Experimental results

As measured, N2O5 (solid, 298 K) is found to have a formation enthalpy of -43 kJ/mol.